Ba3Zn6(TeO6)(Si2O7)2 (monoclinic) | measured | monoclinic angle β 107.44 °